formula, source, Knoop hardness [kgf/mm²]
"SiO2 (amorphous, fused silica, 100 g load)", experimental, 489
YAlO3 (along a), experimental, 977
Mo2C, experimental, 1660
MgF2, experimental, 420
"MnSe (Fm-3m, (011) face, α, NaCl type, along [0-11])", experimental, 48
"C (Fd-3m, polycrystal, diamond, 100 g load)", experimental, 7000
"MnS (Fm-3m, (111) face, rocksalt, along [11-2])", experimental, 140
"Al2O3 (R-3c, corundum, ruby (Cr-doped), Verneuil, indenter axis perpendicular to c, after thermal treatment, in the basal plane)", experimental, 2750
AuIn, experimental, 88
"Cu (polycrystal, electrodeposited, sulfate bath, no addition agents)", experimental, 53
"SiO2 (amorphous, fused silica)", experimental, 522
Ge40S60 (amorphous), experimental, 179
"TaC (face centered cubic, 1073 K)", experimental, 800
"Y2O3 (ceramic, cubic, doped with 0.5 m% ThO2, 25 g load, within grains, density 5.02 g/cm3)", experimental, 530
"Fe3C (cementite, typical value)", experimental, 1025
"BaF2 (Fm-3m, (100) face, CaF2 type, along [100])", experimental, 87
"NaCl (Fm-3m, rocksalt, along [100])", experimental, 18.7
NaCl, experimental, 15.2
"Al2O3 (alpha, 100 g load, abrasive grain, random crystal orientation, 298 K)", experimental, 2050
Sc, experimental, 50
TiB2, experimental, 2600
"ZnSe (F-43m, zincblende)", experimental, 100
"Mo2C ((0001) face, 100 g load, long diagonal 45 deg to a1, as-grown, 298 K)", experimental, 1580
"C (Fd-3m, diamond)", experimental, 7750
MoSi2 (tetragonal), experimental, 1240
"Cu (polycrystal, electrodeposited, pyrophosphate bath, fine-grained)", experimental, 92
"SiO2 (quartz, 100 g load)", experimental, 820
CdS, experimental, 80
TiB2 (100 g load), experimental, 3250
HgS (α), experimental, 91
"SiC (P63mc, (0001) face, 6H, 100 g load, indenter parallel to [11-20])", experimental, 2954
"ThO2 (ceramic, 500 g load, 298 K)", experimental, 640